formula & method & volume thermal expansion coefficient [10⁻⁶/K] \\
\hline
Li (Im-3m, bcc, 291 to 453 K) & experiment & 180 \\
Ag (298 K) & experiment & 57.6 \\